Laboratory data

According to lab measurements, Fe23Zr6 (Fm-3m, Fe2 site (24d), for Fe, 298 K) has a hyperfine field of 16.6 T. In the laboratory, Y3Fe5O12 (Ia-3d, powder, garnet, octahedral (a) site, for Fe, 298 K) shows a hyperfine field of 49.6 T. According to lab measurements, NpB2C (R-3m, polycrystal, ThB2C type, 3a site, average of three fitted components, for Np, 4 K) has a hyperfine field of 65 T. In the laboratory, FeF3 (saturated low-temperature value, for Fe) shows a hyperfine field of 62.2 T. In the laboratory, Fe0.7Ni0.3 (Im-3m, bcc, for Fe, 80 K) shows a hyperfine field of 35.4 T. According to lab measurements, Pr2Fe17 (R-3m, Th2Zn17 type, 6c site, for Fe, 85 K) has a hyperfine field of 34.3 T. According to lab measurements, Fe4N (γ', site II (2 N neighbours), cube-face normal perpendicular to magnetization, for Fe) has a hyperfine field of 23.6 T. In the laboratory, Gd2Co7B3 (Gd 1a site, for Gd, 4.2 K) shows a hyperfine field of 3.2 T. In the laboratory, Fe3O4 (Fd-3m, magnetite, tetrahedral site, for Fe, 300 K) shows a hyperfine field of 49 T. According to lab measurements, Fe (film, 3 monolayers on Pd(110), peak field, for Fe, 25 K) has a hyperfine field of 39.2 T. According to lab measurements, NiFe2O4 (inverse spinel, octahedral B site, for Fe, 0 K) has a hyperfine field of 55.5 T. According to lab measurements, Ni (at dilute implanted Er impurity, substitutional site, extrapolated to 0 K, for Er) has a hyperfine field of 476 T.